Measured properties

Measurements on HfSe2 (along c) yield a unit cell of c = 6.16 Å.